Values from experiment

Zn0.27Fe2.73O4 (Fd-3m, powder, spinel, fine-grained, crystallites about 60 nm) | experimental | unit cell a = 8.409 Å
SiO2 (high tridymite (hexagonal), high-temperature form) | experimental | unit cell a = 5.046 Å, c = 8.256 Å
AmI2 (monoclinic) | experimental | unit cell a = 7.677 Å, b = 8.311 Å, c = 7.923 Å
MoSe2 (P63/mmc, 2H) | experimental | unit cell a = 3.288 Å, c = 12.92 Å
YNi (orthorhombic) | experimental | unit cell a = 4.1 Å, b = 5.51 Å, c = 7.12 Å
SnTe (300 K) | experimental | unit cell a = 6.303 Å
CsCdSmSe3 (153 K) | experimental | unit cell a = 4.3 Å, b = 15.779 Å, c = 11.201 Å
Sb (R-3m, A7, hexagonal axes, 298 K) | experimental | unit cell a = 4.308 Å
Pt (cubic) | experimental | unit cell a = 3.92 Å
MgSiO3 (R-3, akimotoite, 298 K) | experimental | unit cell a = 4.744 Å, c = 13.566 Å
Y2FeBe2Si2O10 (gadolinite-(Y)) | experimental | unit cell a = 10 Å, b = 7.565 Å, c = 4.768 Å
OsAsSe (arsenopyrite type, 298 K) | experimental | unit cell b = 6.082 Å